| compound | piezoelectric coefficient d14 [pC/N], experimental |
|---|---|
| NaClO3 (cubic) | 1.7 |
| KH2PO4 (paraelectric, 298 K) | 1.3 |
| GaAs | 2.6 |
| Ca3TaGa3Si2O14 (langasite type, 290 K) | 4.8 |
| ZnTe (cubic, 298 K) | 0.91 |
| InAs | -1.14 |
| NaClO3 (473 K) | 5.4 |
| KH2AsO4 (298 K) | 17.1 |
| GaPO4 (alpha-quartz type, IEEE 176-1987 signs, right-handed crystal, 773 K) | 1.6 |
| NaBrO3 (473 K) | 5.1 |
| SiO2 (α-quartz, left-handed quartz) | 0.7 |
| ZnTe (F-43m, sphalerite) | 0.91 |